Experimental results

SiO2 (amorphous, film, 100 nm ICPECVD film deposited at 80 C, field at leakage of 1 uA/cm2) | experimental | breakdown field 6.34 MV/cm
SiO2 (amorphous, film, approximate dielectric strength) | experimental | breakdown field 10 MV/cm
Gd2O3 (film, 260 A thick epitaxial film on GaAs) | experimental | breakdown field 3 MV/cm
KCl (along [100], 298 K) | experimental | breakdown field 1 MV/cm
Si3N4 (amorphous, film, approximate dielectric strength) | experimental | breakdown field 10 MV/cm
BeO (ceramic, ceramic of density 2.8 g/cm3) | experimental | breakdown field 0.15 MV/cm
Al2O3 (film, grown by plasma oxidation) | experimental | breakdown field 2 MV/cm
GaN (P63mc, wurtzite) | experimental | breakdown field 3.5 MV/cm
SiC (P63mc, 4H) | experimental | breakdown field 3.4 MV/cm
Si (1e+13 carriers per cm³, critical junction field, lightly doped side of p-n junction) | experimental | breakdown field 0.1 MV/cm
RbCl (along [100], 300 K) | experimental | breakdown field 0.7 MV/cm
Si (lightly doped, 300 K) | experimental | breakdown field 0.3 MV/cm
SiO2 (amorphous, film, dry thermal oxide) | experimental | breakdown field 11 MV/cm
NaCl (static (DC) field) | experimental | breakdown field 1.5 MV/cm
ZrO2 (ceramic, approximate value) | experimental | breakdown field 0.05 MV/cm
Ge | experimental | breakdown field 0.125 MV/cm
Si (1e+17 carriers per cm³, critical junction field, lightly doped side of p-n junction) | experimental | breakdown field 0.6 MV/cm
Ta2O5 (film, dc, sputtered, annealed at 1173 K, 300 K) | experimental | breakdown field 0.54 MV/cm
BeO (ceramic, ceramic of density 2.80 g/cm3) | experimental | breakdown field 0.15 MV/cm
GaAs | experimental | breakdown field 0.7 MV/cm
Si (n-type, doping 1e17 cm-3) | experimental | breakdown field 0.57 MV/cm
BaTiO3 (representative value) | experimental | breakdown field 0.075 MV/cm
C (Fd-3m, diamond, natural diamond) | experimental | breakdown field 10 MV/cm
SiO2 (amorphous, film, thermally grown, approximate) | experimental | breakdown field 12 MV/cm